Values from experiment

Q: What refractive index has been measured for NH4H2PO4 (at 404.656 nm, in the basal plane)?
A: 1.5397.